Reported measurements

Task: give the experimental result for Sr(NO3)2 (Pa-3, G2_1 type).
Answer: unit cell a = 7.83 Å

Q: What unit cell has been measured for Ca2Mn2Si4O11(OH)4(H2O)2 (ruizite)?
A: a = 9.064 Å, b = 6.171 Å, c = 11.976 Å.

Q: What unit cell has been measured for MgNH4PO4(H2O)6 (struvite)?
A: a = 6.955 Å, b = 6.142 Å, c = 11.218 Å.

Q: What unit cell has been measured for ZnS (β (cubic))?
A: a = 5.406 Å.